According to lab measurements, Pt0.955Fe0.045 (extrapolated to 0 K) has a saturation magnetisation of 0.176 T. In the laboratory, Mn0.48Zn0.52Fe2O4 (saturation flux density, typical technical material, 298 K) shows a saturation magnetisation of 0.36 T. In the laboratory, HfO2 (film, approximate; defect-related ferromagnetism, undoped 220 nm laser-ablated film on YSZ, field in plane, 300 K) shows a saturation magnetisation of 0.0377 T. According to lab measurements, Fe85Ga10.6Al4.4 (slow cooled from 1000 C) has a saturation magnetisation of 1.72 T. According to lab measurements, BaFe12O19 (usual saturation induction of the compound) has a saturation magnetisation of 0.48 T. According to lab measurements, Fe2O3 (maghemite (γ), spontaneous magnetisation, approximate) has a saturation magnetisation of 0.565 T. In the laboratory, Fe4N (Pm-3m, E2_1 cubic) shows a saturation magnetisation of 1.9 T. In the laboratory, Co0.765Cr0.235 (film) shows a saturation magnetisation of 0.377 T. In the laboratory, PbFe12O19 (298 K) shows a saturation magnetisation of 0.402 T.